Measured properties

Measurements on Fe72.5Ga27.5 (Fm-3m, DO3, along [110]) yield a shear modulus of 6.5 GPa.

By experiment, one obtains for Ni3Al (isotropic average from single-crystal elastic moduli) a shear modulus of 73 GPa.

By experiment, one obtains for SiO2 (quartz, literature value used as rock-model input) a shear modulus of 45 GPa.

Measurements on Al2O3 (R-3c, α-Al2O3, adiabatic, Hill average of single-crystal constants, 300 K) yield a shear modulus of 160 GPa.

By experiment, one obtains for SiC (ceramic, pressure-assisted densification, density 3238 kg/m3) a shear modulus of 196 GPa.

Measurements on Cd (maximum over directions, in the basal plane) yield a shear modulus of 25 GPa.

By experiment, one obtains for NaCl0.495Br0.505 (Fm-3m, rock salt, Hill average of measured single-crystal elastic constants, 300 K) a shear modulus of 13 GPa.

Measurements on Be (polycrystal) yield a shear modulus of 146 GPa.

By experiment, one obtains for Al2SiO5 (sillimanite, isotropic average, 298 K) a shear modulus of 92 GPa.

By experiment, one obtains for Ti (isotropic aggregate, 293 K) a shear modulus of 44 GPa.

Measurements on Al yield a shear modulus of 27 GPa.

Measurements on Hg2I2 (tetragonal, Hill average of single-crystal elastic constants, 298 K) yield a shear modulus of 5.7 GPa.

Measurements on V (bcc) yield a shear modulus of 47 GPa.

By experiment, one obtains for Nb (cubic, 298 K) a shear modulus of 37 GPa.

Measurements on C60 (3D-polymerized fullerite, ultrahard, quenched after synthesis at 13 GPa and 1870 K) yield a shear modulus of 300 GPa.

Measurements on Zn yield a shear modulus of 34 GPa.

By experiment, one obtains for MgAl2O4 (isotropic average from single-crystal moduli, 300 K) a shear modulus of 108 GPa.

Measurements on TaC (face centered cubic) yield a shear modulus of 207 GPa.

Measurements on Ge10As40Se50 (amorphous) yield a shear modulus of 8.5 GPa.

Measurements on Si (isotropic aggregate from single-crystal data) yield a shear modulus of 67 GPa.

Measurements on W (torsion modulus, same maximum and minimum, isotropic) yield a shear modulus of 152 GPa.

By experiment, one obtains for NbC (cubic, 293 K) a shear modulus of 200 GPa.

By experiment, one obtains for MgSiO3 (R-3, ilmenite, isotropic aggregate (VRH), 298 K) a shear modulus of 132 GPa.

Measurements on Al (polycrystal, cast) yield a shear modulus of 23 GPa.

Measurements on Tl yield a shear modulus of 2.8 GPa.

By experiment, one obtains for Pd (cubic, 298 K) a shear modulus of 46 GPa.

By experiment, one obtains for W (polycrystal, 298 K) a shear modulus of 157 GPa.

Measurements on Cr2AlC (ceramic) yield a shear modulus of 121 GPa.

By experiment, one obtains for ThO2 (Fm-3m, fluorite) a shear modulus of 100 GPa.

Measurements on Mg65Cu25Y10 (amorphous) yield a shear modulus of 19 GPa.

By experiment, one obtains for Al2O3 (R-3c, ceramic, α, 99.5% pure, not fully dense (3.87 g/cm3)) a shear modulus of 151 GPa.

By experiment, one obtains for Na0.92Ca0.08Al1.08Si2.92O8 (albite, dynamic, natural mineral, 8% anorthite) a shear modulus of 30 GPa.